compound	static permittivity (experimental)
KI (290 K)	5.09